Reported measurements

compound	unit cell (lab-measured)
RbIO4 (I41/a, scheelite type)	a = 5.87 Å, c = 12.94 Å